According to lab measurements, FeSi2 (1e+19 carriers per cm³, β, p-type, Ga-doped, grown from Ga solvent, approximate, along [011], 300 K) has a Seebeck coefficient of 350 μV/K.
In the laboratory, Pt (absolute, approximate value, 273 K) shows a Seebeck coefficient of -4 μV/K.
According to lab measurements, CoSi has a Seebeck coefficient of -46 μV/K.
According to lab measurements, Cu2SnS3 (6.1e+17 carriers per cm³, p-type, 298 K) has a Seebeck coefficient of 467 μV/K.